The forbidden gap of FeAsSe (0.6 eV) is narrower than that of GaP0.2As0.8 (1.65 eV).